Laboratory data

| composition | density [g/cm³], measured |
|---|---|
| Nd (from melt electrolysis, 288 K) | 7.05 |
| KCNO (I4/mcm) | 2.048 |
| Ni0.943V0.057 (polycrystal, 293 K) | 8.82 |
| Na2CO3 (monoclinic) | 2.532 |
| LiAlFPO4 (amblygonite) | 3.11 |
| CoCO3 | 4.1 |
| W | 19.31 |
| AgNO2 (Imm2) | 4.453 |
| OsAs2 (Pnnm, marcasite, from X-ray cell) | 11.19 |
| Nd (contains 0.6% Si, 0.02% Fe) | 6.94 |
| CuY3.33Pb1.5S7 (monoclinic, calculated from lattice parameters) | 4.966 |
| Na3Pb2(SO4)3Cl (hexagonal, directly measured, not from cell) | 4.5 |
| MoO2.4F0.6 (Pm-3m, ReO3 type, X-ray density) | 4.22 |
| NH4Br (solid) | 2.46 |
| InAs (300 K) | 5.66 |
| CsMoO2F3 (powder) | 4.19 |
| Na2HAsO4(H2O)7 | 1.9 |
| Zn (initial density of shock samples) | 7.138 |
| K8Si46 (Pm-3n, directly measured, not X-ray density) | 2.39 |
| Cu3Al4(PO4)3(OH)9(H2O)4 (zapatalite, measured specific gravity) | 3.016 |
| Ag0.930Pt0.070 | 11.2 |
| Sr5(PO4)3OH (P63/m, apatite, X-ray density) | 4.09 |
| CaSO4 (Cmcm, anhydrite, specific gravity) | 3 |
| CuI | 5.6 |
| Ti (1173 K) | 4.32 |
| H2O (ice) | 0.93 |
| S (β, 273 K) | 1.96 |
| NaBa3Si2B7O16(OH)4 (C2/c, garrelsite) | 3.68 |
| Gd2S3 (cubic, theoretical density) | 6.15 |
| NH4Ga(SO4)2(H2O)12 | 1.784 |
| Mg2B6O11(H2O)15 (P21/c, inderite) | 1.785 |
| MnTb2S4 (MnY2S4 type) | 5.47 |